{"formula": "Ni0.75Sb0.25 (polycrystal, β, for Ni, 873 to 1272 K)", "source": "experimental", "activation energy of diffusion [kJ/mol]": 69}
{"formula": "Zr (Im-3m, β (bcc), for N)", "source": "experimental", "activation energy of diffusion [kJ/mol]": 128}
{"formula": "Co0.799Ni0.201 (chemical interdiffusion, for Ni, 1153 to 1573 K)", "source": "experimental", "activation energy of diffusion [kJ/mol]": 295}
{"formula": "Nb0.03U0.97 (γ, intrinsic diffusion in alloy, for Nb, 966 to 1298 K)", "source": "experimental", "activation energy of diffusion [kJ/mol]": 165}
{"formula": "Ti (polycrystal, β, second (low-Q) term of two-exponential fit, for Cu, 1233 to 1733 K)", "source": "experimental", "activation energy of diffusion [kJ/mol]": 122}
{"formula": "Pr (polycrystal, α, for Ag, 886 to 1040 K)", "source": "experimental", "activation energy of diffusion [kJ/mol]": 106}
{"formula": "V (for Fe, 1115 to 1444 K)", "source": "experimental", "activation energy of diffusion [kJ/mol]": 295}
{"formula": "Zn (for In, 544 to 686 K)", "source": "experimental", "activation energy of diffusion [kJ/mol]": 80}
{"formula": "KCl (for Ce, 770 to 970 K)", "source": "experimental", "activation energy of diffusion [kJ/mol]": 100}
{"formula": "LiF (for Li, 923 to 1073 K)", "source": "experimental", "activation energy of diffusion [kJ/mol]": 206}
{"formula": "MgAl2O4 (spinel, intrinsic, for O)", "source": "experimental", "activation energy of diffusion [kJ/mol]": 439}
{"formula": "Fe0.98Sb0.02 (chemical diffusion, for Sb, 973 to 1223 K)", "source": "experimental", "activation energy of diffusion [kJ/mol]": 237}
{"formula": "Ni (for Ni, 973 to 1673 K)", "source": "experimental", "activation energy of diffusion [kJ/mol]": 288}
{"formula": "Al (dilute, for Al)", "source": "experimental", "activation energy of diffusion [kJ/mol]": 128}
{"formula": "Co (Fm-3m, fcc, for C)", "source": "experimental", "activation energy of diffusion [kJ/mol]": 159}
{"formula": "Mg (P63/mmc, hcp, for Mg, along a, 741 to 908 K)", "source": "experimental", "activation energy of diffusion [kJ/mol]": 136}
{"formula": "U (polycrystal, γ, for Fe, 1059 to 1263 K)", "source": "experimental", "activation energy of diffusion [kJ/mol]": 50}